Measured properties

As measured, CdTe (film, approximate, CdCl2-treated solar cell absorber, quantum efficiency edge, 298 K) is found to have an optical gap of 1.5 eV.
Al0.0927Ga0.9073N (P63mc, film, wurtzite, n-type unintentionally doped, on sapphire, UV-VIS transmission, 298 K) was studied experimentally, and its optical gap equals 3.71 eV.
ZnO (P63mc, film, wurtzite, direct, 1 at.% H, sputtered at 400 C, optical absorption) was studied experimentally, and its optical gap equals 3.27 eV.
As measured, Sb0.02Se0.98 (amorphous, film, Tauc gap, optical absorption, 298 K) is found to have an optical gap of 2.02 eV.
BN (film, hexagonal, few layers) was studied experimentally, and its optical gap equals 5.97 eV.
As measured, BS (powder, rhombohedral (r-BS), absorption onset at 400 nm, p-type, UV-vis absorption) is found to have an optical gap of 3.1 eV.
CeO2 (Fm-3m, fluorite) was studied experimentally, and its optical gap equals 3.2 eV.
As measured, Ag2SnSe3 (optical) is found to have an optical gap of 0.81 eV.
As measured, Cu2ZnSn(S0.23Se0.77)4 (film, approximate, solar cell absorber layer, quantum efficiency edge) is found to have an optical gap of 1.09 eV.
As measured, MoTe2 (monolayer, direct, at K point, optical absorption) is found to have an optical gap of 1.1 eV.
As measured, La0.8Ca0.2Cr0.87Co0.1Mn0.03O3 (direct, (αhν)^2 plot, UV-vis absorption) is found to have an optical gap of 2.46 eV.
ZnO (P63mc, powder, wurtzite, direct-gap extrapolation, calcined at 1100 C, UV absorption) was studied experimentally, and its optical gap equals 3.16 eV.
K0.95Na0.05Ta0.60Nb0.40O3 (direct allowed extrapolation, optical absorption, 298 K) was studied experimentally, and its optical gap equals 3.2 eV.
CeO2 was studied experimentally, and its optical gap equals 3.19 eV.
As measured, TiO2 (P42/mnm, rutile, optical, along c, 1.6 K) is found to have an optical gap of 3.03 eV.
As measured, NaNbO3 (powder, indirect, UV-visible absorption) is found to have an optical gap of 3.42 eV.
As measured, TiO2 (I41/amd, polycrystal, anatase, indirect allowed Tauc plot, doped with 0.22 at% Fe, hollow fibres calcined at 450 C, diffuse reflectance Tauc plot, 298 K) is found to have an optical gap of 2.92 eV.
Sn3O4 (powder, direct-allowed Tauc plot, hydrothermal flower-like microstructure of nanosheets, UV-Vis Tauc plot) was studied experimentally, and its optical gap equals 2.61 eV.
IrAs2 (approximate, 298 K) was studied experimentally, and its optical gap equals 1.0 eV.
Ga2O3 (β) was studied experimentally, and its optical gap equals 4.8 eV.
ZnTe (film, sputtered, substrate at 250 °C) was studied experimentally, and its optical gap equals 2.4 eV.
In2Se3 (β, optical, 300 K) was studied experimentally, and its optical gap equals 1.25 eV.
As measured, InP (amorphous, film, as-deposited, Tauc extrapolation) is found to have an optical gap of 0.9 eV.
As measured, Cu2ZnSiSe4 (orthorhombic wurtz-stannite, optical band edge) is found to have an optical gap of 2.33 eV.